Mn4N (perovskite) by measurement -> unit cell a = 3.87 Å
K2ZrSi6O15 (dalyite, triclinic) by measurement -> unit cell b = 7.73 Å
Al3.08GeO6.62 (mullite) by measurement -> unit cell a = 7.65 Å, b = 7.779 Å, c = 2.925 Å
Co (fcc, 300 K) by measurement -> unit cell a = 3.545 Å
AuSn2 (brookite type) by measurement -> unit cell a = 6.9 Å, b = 7.03 Å, c = 11.78 Å
Ag5SbS4 (stephanite) by measurement -> unit cell b = 12.45 Å
H3PO4 (monoclinic, 298 K) by measurement -> unit cell c = 11.65 Å
Cu3Au (Pm-3m, L1_2) by measurement -> unit cell a = 3.747 Å
Ni0.7Fe2.3O4 (Fd-3m, powder, spinel) by measurement -> unit cell a = 8.352 Å
Cs (Im-3m, bcc, 100 K) by measurement -> unit cell a = 6.079 Å
CdI2 (P-3m1, CdI2 type) by measurement -> unit cell a = 4.244 Å
Os2B3 (hexagonal) by measurement -> unit cell a = 2.91 Å, c = 12.91 Å
BaGa2GeS6 (trigonal) by measurement -> unit cell c = 8.689 Å
KIO3 (Pm-3m, cubic perovskite type (E21)) by measurement -> unit cell a = 4.47 Å
Ni2Ce (Fd-3m, Cu2Mg type (C15)) by measurement -> unit cell a = 7.19 Å
Ba10(P0.40Mn0.60O4)6F2 (P63/m, apatite) by measurement -> unit cell a = 10.25 Å, c = 7.802 Å